Values from experiment

Q: What resistivity has been measured for Pt (given as electrical conductivity, 298 K)?
A: 10.6 μΩ cm.

Q: What resistivity has been measured for Mg (conductivity, free of zinc, 273 K)?
A: 4.35 μΩ cm.

Q: What resistivity has been measured for GdB4 (298 K)?
A: 31 μΩ cm.

Q: What resistivity has been measured for Fe (thermocouple wire)?
A: 10 μΩ cm.

Q: What resistivity has been measured for Ag (99.99% pure, zero field, 293 K)?
A: 1.7 μΩ cm.

Task: give the experimental result for TaC (fcc).
Answer: resistivity 20 μΩ cm

Task: give the experimental result for Al (standard cable-conductor value, 293 K).
Answer: resistivity 2.8264 μΩ cm

Q: What resistivity has been measured for Lu?
A: 52.6 μΩ cm.